LiAlSi2O6 (spodumene, 298 K) | measured | elastic constant C15 -40 GPa